{"formula": "LiNbO3 (R3c, undoped)", "source": "measured", "optical gap [eV]": 3.7}